Measured properties

compound, source, electron mass [m_e]
HgTe (along [001]), lab-measured, 0.031
InAs (optical value), lab-measured, 0.023